Reported measurements

compound, source, density [g/cm³]
GeO2 (298 K), measured, 4.2